{"formula": "ZnCl2 (experimental atomization energy per formula unit)", "source": "lab-measured", "cohesive energy [kcal/mol]": 188.6}
{"formula": "B (sublimation enthalpy at 298 K, 298 K)", "source": "lab-measured", "cohesive energy [kcal/mol]": 136.9}
{"formula": "Ge (Fd-3m, diamond, enthalpy of atomisation at 298 K, 298 K)", "source": "lab-measured", "cohesive energy [kcal/mol]": 90}
{"formula": "Dy (hcp)", "source": "lab-measured", "cohesive energy [kcal/mol]": 71.5}
{"formula": "Tl (enthalpy of formation of gaseous atoms at 298 K, 298 K)", "source": "lab-measured", "cohesive energy [kcal/mol]": 44}
{"formula": "TiB (298 K)", "source": "lab-measured", "cohesive energy [kcal/mol]": 279}
{"formula": "Rh (enthalpy of atomization at 300 K, 300 K)", "source": "lab-measured", "cohesive energy [kcal/mol]": 133}
{"formula": "Se (tabulated as atomization energy of the element)", "source": "lab-measured", "cohesive energy [kcal/mol]": 54.3}
{"formula": "Se", "source": "lab-measured", "cohesive energy [kcal/mol]": 56.7}
{"formula": "Bi (enthalpy of formation of gaseous atoms, 298 K)", "source": "lab-measured", "cohesive energy [kcal/mol]": 49.5}
{"formula": "K (heat of sublimation at 0 K, 0 K)", "source": "lab-measured", "cohesive energy [kcal/mol]": 21.7}
{"formula": "Ag (sublimation energy, 0 K)", "source": "lab-measured", "cohesive energy [kcal/mol]": 69}
{"formula": "Be (enthalpy of atomisation at 0 K, 0 K)", "source": "lab-measured", "cohesive energy [kcal/mol]": 76.887}
{"formula": "Xe (solid, at 298.15 K or the melting point, not 0 K)", "source": "lab-measured", "cohesive energy [kcal/mol]": 3.57}
{"formula": "P", "source": "lab-measured", "cohesive energy [kcal/mol]": 75.6}
{"formula": "KBr", "source": "lab-measured", "cohesive energy [kcal/mol]": 142}
{"formula": "Y (hcp, heat of sublimation at 25 C, 298 K)", "source": "lab-measured", "cohesive energy [kcal/mol]": 101.29}
{"formula": "Te (hexagonal, atomization enthalpy at 298 K, 298 K)", "source": "lab-measured", "cohesive energy [kcal/mol]": 46}
{"formula": "Li (heat of formation of gaseous atoms)", "source": "lab-measured", "cohesive energy [kcal/mol]": 39}
{"formula": "AgI", "source": "lab-measured", "cohesive energy [kcal/mol]": 108.3}
{"formula": "Sc (sublimation energy, 0 K)", "source": "lab-measured", "cohesive energy [kcal/mol]": 93}
{"formula": "BaI2", "source": "lab-measured", "cohesive energy [kcal/mol]": 237}
{"formula": "Sr (Fm-3m, fcc, atomization enthalpy at 298 K, 298 K)", "source": "lab-measured", "cohesive energy [kcal/mol]": 39}
{"formula": "Re (298 K)", "source": "lab-measured", "cohesive energy [kcal/mol]": 189}
{"formula": "Ba (sublimation enthalpy at 298 K, 298 K)", "source": "lab-measured", "cohesive energy [kcal/mol]": 42.5}
{"formula": "Bi (enthalpy of atomization from standard state, 298 K)", "source": "lab-measured", "cohesive energy [kcal/mol]": 49.7}
{"formula": "Al (298 K)", "source": "lab-measured", "cohesive energy [kcal/mol]": 78.7}
{"formula": "Mg (heat of sublimation)", "source": "lab-measured", "cohesive energy [kcal/mol]": 36.5}
{"formula": "SiC (β)", "source": "lab-measured", "cohesive energy [kcal/mol]": 300}
{"formula": "Tm (sublimation enthalpy at 25 C, 298 K)", "source": "lab-measured", "cohesive energy [kcal/mol]": 55.5}
{"formula": "S (heat of atomization, 300 K)", "source": "lab-measured", "cohesive energy [kcal/mol]": 66}
{"formula": "Tm (heat of sublimation)", "source": "lab-measured", "cohesive energy [kcal/mol]": 55.5}